CdS (film, direct, polycrystalline slurry-coated film, Tauc plot from reflectance) by measurement -> optical gap 2.47 eV
As40S20Se40 (amorphous) by measurement -> optical gap 1.94 eV
SiO1.6 (amorphous, film, photon energy where absorption coefficient is 10^4 cm^-1; rf-sputtered, O/Si ratio approximate (1.5-1.6), optical absorption) by measurement -> optical gap 4.2 eV
WO3 (nanocrystalline fibres, about 8 nm crystallites) by measurement -> optical gap 3.31 eV
C0.9370B0.0351O0.0279 (amorphous, film, ta-C:B, E04 gap, 3.51 at% B, optical absorption) by measurement -> optical gap 1.56 eV
TiO2 (film, plasma ion-assisted evaporated film) by measurement -> optical gap 3.33 eV
AgAlTe2 (300 K) by measurement -> optical gap 2.27 eV
BiOCl (indirect, from absorption edge) by measurement -> optical gap 3.3 eV